Laboratory data

Measurements on NbC (polycrystal, load 80-100 g, 10 s; hot-pressed and annealed) yield a microindentation hardness of 2140 kgf/mm². By experiment, one obtains for TaSi2 (film, diffusion layer on Ta, siliconized 1000-1200 C, 20 um below surface) a microindentation hardness of 1220 kgf/mm². By experiment, one obtains for LaGe2 a microindentation hardness of 525 kgf/mm². By experiment, one obtains for CrSi2 (P6222, ceramic, C40, 100 g load, hot-pressed) a microindentation hardness of 1150 kgf/mm². Measurements on CrSi2 (ceramic, 100 g load, hot-pressed) yield a microindentation hardness of 1150 kgf/mm². Measurements on V2C (hexagonal L'3, 50 g load, approximate value) yield a microindentation hardness of 2000 kgf/mm². By experiment, one obtains for Th2S3 (30 g load) a microindentation hardness of 227 kgf/mm². By experiment, one obtains for Mo3Si (Pm-3n, A15, 100 g load) a microindentation hardness of 1310 kgf/mm².